Laboratory data

[experimental] Al2O3 (at 633 nm, along c): refractive index = 1.8
[experimental] Ca2Nb2O7 (P21, least principal value): refractive index = 2
[experimental] LiBr (at 589 nm, cubic): refractive index = 1.8
[experimental] (NH4)2B10O16(H2O)5 (at 589 nm, ammonioborite): refractive index = 1.5
[experimental] MgSO4(H2O)5 (at 589 nm, pentahydrite, least principal value): refractive index = 1.5
[experimental] CaCO3 (at 589 nm, calcite, least principal value): refractive index = 1.5
[experimental] Na2Fe(SO4)2(OH)(H2O) (at 589 nm, metasideronatrite, middle principal value): refractive index = 1.6
[experimental] CaB2O4(H2O)3 (at 589 nm, nifontovite, least principal value): refractive index = 1.6